MgO (film, at 500 nm) was studied experimentally, and its refractive index equals 1.7.

Mg3SiO4F2 (Pnma, at 589 nm, norbergite, natural mineral, some OH replacing F, middle principal value) was studied experimentally, and its refractive index equals 1.6.

As measured, Be2SiO4 (at 589 nm, phenakite, least principal value) is found to have a refractive index of 1.7.

As measured, ZrSiO4 (I41/amd, zircon, visible light) is found to have a refractive index of 1.9.

As measured, CaHPO4(H2O)2 (at 589 nm, brushite, middle principal value) is found to have a refractive index of 1.5.

Al2Be3Si6O18 (P6/mcc, at 589 nm, beryl, typical natural beryl, in the basal plane) was studied experimentally, and its refractive index equals 1.6.

Ba(UO2)6O4(OH)6(H2O)8 (at 589 nm, billietite) was studied experimentally, and its refractive index equals 1.8.

NaMnFe2(PO4)3 (C2/c, at 589 nm, alluaudite, natural sample, Fe/Mn = 2.29, middle principal value) was studied experimentally, and its refractive index equals 1.8.

As measured, P4O10 (at 589 nm, hexagonal (H form), in the basal plane) is found to have a refractive index of 1.5.

SiO2 (quartz, visible, along c) was studied experimentally, and its refractive index equals 1.6.

As measured, MnWO4 (at 589 nm, huebnerite) is found to have a refractive index of 2.2.

As measured, Na2CO3(H2O)10 (at 589 nm, natron) is found to have a refractive index of 1.4.